Experimental results

- CaCuSi4O10 (at 589 nm, cuprorivaite): refractive index (experimental) 1.636
- Al2SiO5 (andalusite, red light, least principal value): refractive index (experimental) 1.632
- Zn2(AsO4)(OH)(H2O) (P21/c, at 589 nm, legrandite, middle principal value): refractive index (experimental) 1.709
- Al2O3 (at 1529.52 nm, sapphire): refractive index (experimental) 1.7466